Experimental results

- GdBO3 (vaterite-type, rhombohedral supercell, hexagonal axes): unit cell (measured) a = 6.636 Å
- MoC (P63/mmc, γ', TiAs type, 298 K): unit cell (measured) a = 2.932 Å, c = 10.97 Å
- La4(WO4)3O3 (P42/nmc, tetragonal): unit cell (measured) a = 10.06 Å, c = 12.63 Å
- Cs2KCoF6 (Fm-3m, cubic elpasolite): unit cell (measured) a = 8.998 Å